Reported measurements

Experiments find that Gd (at interstitial positive muon, not at host nucleus; negative sign; dipolar and Lorentz fields subtracted, for mu+) has a hyperfine field of 7.5 kOe.